## Ge (for In, 1048 K)
Measured results
diffusion coefficient: 8.4e-14 cm²/s

## Cu0.775Zn0.225 (for Zn, 1058 K)
Measured results
diffusion coefficient: 5.1e-09 cm²/s

## Ti (α, for N, 1223 K)
Measured results
diffusion coefficient: 2.5e-10 cm²/s

## Fe (9.36 at% Mo, for Mo, 1423 K)
Measured results
diffusion coefficient: 1.7e-09 cm²/s

## Ni0.58Al0.42 (Pm-3m, B2, self-diffusion, for Ni, 1273 K)
Measured results
diffusion coefficient: 5e-10 cm²/s

## GaAs (doped oxide source, no arsenic overpressure, for Sn, 1273 K)
Measured results
diffusion coefficient: 1.8e-13 cm²/s

## Li0.097WO3 (amorphous, film, chemical diffusion coefficient, evaporated film, for Li)
Measured results
diffusion coefficient: 2.5e-12 cm²/s

## UO2 (effective, from in-pile release analysis, for Xe, 1429 K)
Measured results
diffusion coefficient: 2.3e-15 cm²/s